## Mg0.5Ni1.5SiO4 (Pnma, ceramic, olivine, microwave frequency, 95.9% dense)
Lab-measured results
static permittivity: 6.91

## SrBi4Ti4O15 (film, c-axis-oriented fibre-textured film, 30 nm and thicker, zero bias, along c)
Lab-measured results
static permittivity: 140

## AgNb0.52Ta0.48O3 (ceramic, at microwave frequency)
Lab-measured results
static permittivity: 415

## BaSnO3 (ceramic, perovskite)
Lab-measured results
static permittivity: 20

## Bi1.5ZnTa1.5O7 (cubic pyrochlore (α-BZT), low frequency)
Lab-measured results
static permittivity: 73

## GaN (hexagonal, 300 K)
Lab-measured results
static permittivity: 10.4

## K0.5Na0.5NbO3 (0.5% Mn-doped, flux grown)
Lab-measured results
static permittivity: 730

## CaNb2O6 (component eps11, at 5-500 kHz, along a, 298 K)
Lab-measured results
static permittivity: 22.8

## SiO2 (α, in the basal plane, 298 K)
Lab-measured results
static permittivity: 4.5

## Pb0.6Ca0.4Fe0.5Nb0.5O3 (ceramic, perovskite, at microwave frequencies)
Lab-measured results
static permittivity: 154

## PbTi0.52Zr0.48O3 (film, pulsed-laser deposited on bare or Pt-coated Si)
Lab-measured results
static permittivity: 850

## ZnS (F-43m, zincblende, at 400 MHz)
Lab-measured results
static permittivity: 7.85

## Ca0.3Li0.35Sm0.35TiO3 (ceramic, at microwave (GHz) frequency)
Lab-measured results
static permittivity: 114

## BaTiO3 (perovskite, larger of two listed values, 298 K)
Lab-measured results
static permittivity: 2300

## Ba2NaNb5O15 (along a)
Lab-measured results
static permittivity: 222

## LiNbO3 (trigonal, unclamped (constant stress), in the basal plane)
Lab-measured results
static permittivity: 84